Measured properties

[measured] Cu3In2(PO4)4 (monoclinic): monoclinic angle β = 108.39 °
[measured] NaGe (monoclinic): monoclinic angle β = 120 °
[measured] CaMg(SiO3)2 (diopside, given as the acute angle): monoclinic angle β = 74.2 °
[measured] Cd3(P3O9)2(H2O)10: monoclinic angle β = 107.72 °
[measured] NaAl(SiO3)2 (jadeite): monoclinic angle β = 107.4 °
[measured] Nb2O5 (β): monoclinic angle β = 120 °
[measured] Ni50.14Ti49.86 (B19' martensite, monoclinic angle gamma, unique axis c setting, 293 K): monoclinic angle β = 97.252 °
[measured] K2Zn(H2O)6(SeO4)2 (monoclinic): monoclinic angle β = 104.2 °
[measured] Ti0.508Ni0.491Dy0.001 (B19' martensite, matrix phase of solution-treated 1 at.% Dy alloy, EDS composition, 298 K): monoclinic angle β = 98.02 °
[measured] MnCl2(H2O)4 (α, P21/n setting, 298 K): monoclinic angle β = 99.74 °
[measured] (PbS)1.12VS2 (monoclinic misfit layer, VS2 sublattice): monoclinic angle β = 94.61 °
[measured] La2CaB10O19: monoclinic angle β = 91.47 °